Laboratory data

Researchers measured Nb (bulk value, listed beside LEED surface values) and found that its Debye temperature is 281 K.
When SrMoO4 (I41/a, scheelite, from elastic constants, elastic) is measured, the Debye temperature is 252 K.
When Ir (Fm-3m, fcc) is measured, the Debye temperature is 420 K.
Researchers measured La2Se3 (I-43d, Th3P4-defect structure) and found that its Debye temperature is 347 K.
When K (bcc, 298 K) is measured, the Debye temperature is 100 K.
When Y (low-temperature limit (0 K)) is measured, the Debye temperature is 256 K.
When Ag (fit to whole heat capacity curve, calorimetric) is measured, the Debye temperature is 215 K.
Researchers measured Al (value at 0 K, from heat capacity, calorimetric, 0 K) and found that its Debye temperature is 428 K.